Values from experiment

- CsBr (Pm-3m, CsCl type, for Cs-Br): bond length (measured) 3.715 Å
- GeTe (shorter of 3+3 coordination distances, noncubic structure, for Ge-Te): bond length (measured) 2.86 Å
- Mg1.75SiH0.5O4 (hydrous wadsleyite, average over Si tetrahedron, for Si-O, 298 K): bond length (measured) 1.65 Å
- Zn (hcp, 6 nearest neighbours, for Zn-Zn): bond length (measured) 2.65 Å
- Ni4.6Si2B (I4/mcm, W5Si3 type, partially occupied Ni site, for Ni-Ni): bond length (measured) 2.14 Å
- CrBr3 (for Cr-Br): bond length (measured) 2.58 Å
- Cu0.706Zn0.294 (Fm-3m, fcc, average over the disordered alloy): bond length (measured) 2.605 Å
- LiOH (P4/nmm, PH4I type (B10), for Li-O): bond length (measured) 1.97 Å
- As4S4 (P21/c, realgar (alpha), typical intramolecular value, for As-S): bond length (measured) 2.24 Å
- SeOF2NbF5 (Pnma, orthorhombic, for Se-O): bond length (measured) 1.6 Å
- KLuNb6Cl18 (mean, apical (outer) Cl ligand, for Nb-Cl): bond length (measured) 2.654 Å
- AlN (P63mc, wurtzite, three bonds not along c, for Al-N): bond length (measured) 1.885 Å
- CoAs2 (P21/c, arsenopyrite type, for As-As, 298 K): bond length (measured) 2.45 Å
- NaAlSi3O8 (low albite, mean over T1O tetrahedron, Amelia, for Al-O): bond length (measured) 1.743 Å
- S (ϱ (cyclohexasulfur, S6), for S-S): bond length (measured) 2.06 Å
- Mg3Si4O10(OH)2 (P-1, talc, mean of four, Si2 site, for Si-O): bond length (measured) 1.622 Å
- Na0.873K0.027Ba0.1Nb0.855Sb0.045Ti0.1O3 (ceramic, tetragonal, for Nb-O): bond length (measured) 1.9733 Å
- KCu(CN)2 (P21/c, for Cu-N): bond length (measured) 2.05 Å
- EuLuCuTe3 (Cmcm, average over coordination polyhedron, for Cu-Te): bond length (measured) 2.648 Å
- RuO2 (P42/mnm, rutile type, mean over MO6 octahedron, for Ru-O): bond length (measured) 1.97 Å
- VB2 (P6/mmm, AlB2 type, for B-B): bond length (measured) 1.727 Å
- Rh2P (Fm-3m, fluorite type, for Rh-P): bond length (measured) 2.39 Å
- UAl8Fe4 (I4/mmm, ThMn12 type, for U-Al): bond length (measured) 3.009 Å
- RhAs3 (Im-3, skutterudite, shorter edge of pnicogen ring, for As-As): bond length (measured) 2.468 Å
- Cs2Re2Br8 (Pbca, Br(2) site, for Re-Br): bond length (measured) 2.469 Å
- K1.74Pt(CN)4(H2O)3 (for Pt-Pt): bond length (measured) 2.96 Å
- In0.6Li1.2VO4 (Cmcm, orthorhombic, tetrahedral Li site, for Li-O): bond length (measured) 1.98 Å
- V (Im-3m, A2, for V-V, 298 K): bond length (measured) 2.619 Å
- AlN (P63mc, film, wurtzite, three basal N neighbours, for Al-N): bond length (measured) 1.885 Å
- CaCd2P2 (P-3m1, CaAl2Si2 type, for Ca-P): bond length (measured) 2.99 Å
- VOSO4 (Pnma, short vanadyl V=O bond, for V-O): bond length (measured) 1.594 Å
- EuB6 (Pm-3m, CaB6 type, for Eu-B): bond length (measured) 3.08 Å